Laboratory data

SnTaS2 (hexagonal) | experimental | unit cell a = 3.31 Å